Measured properties

compound, source, melting point [K]
"CuI (F-43m, cubic f.c. (B3))", measured, 871